Experimental results

- Ca(UO2)2Si2O7(H2O)6 (P21, uranophane): density (experimental) 3.83 g/cm³
- NaAlSi2O6(H2O) (analcime, cubic): density (experimental) 2.26 g/cm³